Laboratory data

Experiments find that Si (298 K) has a band gap of 1.14 eV.
Experiments find that InAs (zincblende, not room temperature) has a band gap of 0.42 eV.
Experiments find that GaAs (lightly doped, 300 K) has a band gap of 1.4 eV.
Experiments find that EuTe (Fm-3m, 4f-5d, optical spectroscopy, 1.7 K) has a band gap of 2.06 eV.
Experiments find that SiC (P63mc, 6H, 300 K) has a band gap of 3.03 eV.
Experiment gives ZnS (300 K) a band gap of 3.66 eV.
Experiment gives FeSb2 (Pnnm, C18) a band gap of 0.05 eV.
Experiments find that ZnS (F-43m, zincblende, direct) has a band gap of 3.84 eV.
Experiments find that Mg2Sn (Fm-3m, CaF2 type, indirect, electrical conductivity vs temperature) has a band gap of 0.36 eV.
Experiments find that Bi2Te3 (0 K) has a band gap of 0.15 eV.
Experiments find that Y2O3 (host lattice of activated phosphor) has a band gap of 5.6 eV.
Experiments find that CuInSe2 (bulk material) has a band gap of 1.04 eV.
Experiment gives SrTiO3 (Pm-3m, cubic perovskite, approximate) a band gap of 3.2 eV.
Experiment gives WSe2 (2H, bulk) a band gap of 1.2 eV.
Experiments find that Ga2S3 has a band gap of 3.4 eV.
Experiment gives C (Fd-3m, diamond, synthetic diamond) a band gap of 5.45 eV.
Experiment gives GaP (cubic, 0 K) a band gap of 2.34 eV.
Experiments find that Sb2O5 (film, anodic passive film on the metal) has a band gap of 3.0 eV.
Experiment gives ZnSe (bulk macrocrystals) a band gap of 2.7 eV.
Experiments find that As2S3 (P21/c, orpiment) has a band gap of 2.5 eV.
Experiment gives Si (Fd-3m, diamond, 300 K) a band gap of 1.11 eV.
Experiment gives In0.49Ga0.51P (film, E0 critical point, partially ordered, undoped, spectroscopic ellipsometry) a band gap of 1.87 eV.
Experiment gives InAs (F-43m, zincblende, direct, 0 K) a band gap of 0.42 eV.
Experiments find that GaAs (F-43m, zincblende, direct, approximate, from emitted photon energy) has a band gap of 1.42 eV.